| composition | density [g/cm³], experimental |
|---|---|
| LiH (cubic, 298 K) | 0.776 |
| Ag2BaSnS4 (orthorhombic) | 5.003 |
| Na2H2P2O7(H2O)6 (C2/c) | 1.85 |
| MnCO3 (R-3c, rhodochrosite, 299 K) | 3.698 |
| HgTe (F-43m, zincblende) | 8.2 |
| MnCrF5 (orthorhombic) | 3.72 |
| SiO2 (amorphous, approximate value) | 2.2 |
| BP (F-43m) | 2.971 |
| Cd2P2Se6 (rhombohedral, experimental density) | 5.12 |
| K2Cr2O7 (293 to 298 K) | 2.7 |
| SiC (ceramic, hot-pressed, 0% open porosity) | 3.2 |
| Na2Zn3(SeO3)4(H2O)2 (C2/c, calculated from X-ray cell) | 3.589 |
| GeSbInTe4 (trigonal, X-ray density from lattice parameters) | 6.4722 |
| CaO2 | 3.23 |
| Pd11Te2Se2 (Fd-3m, miessiite, calculated from X-ray cell) | 10.94 |
| Cr (99.94% Cr, annealed rod, 298 K) | 7.166 |